composition & method & cohesive energy [eV per atom] \\
\hline
W (0 K) & experiment & 8.8 \\